Values from experiment

NaCaB5O6(OH)6(H2O)5 (ulexite) | experimental | density 1.99 g/cm³
Mg2SiO4 (Pnma, forsterite, synthetic, from cell dimensions) | experimental | density 3.213 g/cm³
Ni11As8 (P41212, maucherite, natural mineral) | experimental | density 8 g/cm³
BeB2 (theoretical density) | experimental | density 2.42 g/cm³
Cd0.8Zn0.2Te (298 K) | experimental | density 5.9 g/cm³
CaFe3(Si2O7)O(OH) (ilvaite) | experimental | density 4.03 g/cm³
Cu2Cl(OH)3 (atacamite, printed as specific gravity) | experimental | density 3.76 g/cm³
Al(UO2)2(PO4)2(OH)(H2O)8 (threadgoldite) | experimental | density 3.4 g/cm³
Tc (given as specific gravity) | experimental | density 11.49 g/cm³
NaAsS2 (P21/c, monoclinic, directly measured density) | experimental | density 2.86 g/cm³
HgSO4 (rhombic, 293 K) | experimental | density 6.47 g/cm³
SnTe (717 K) | experimental | density 6.266 g/cm³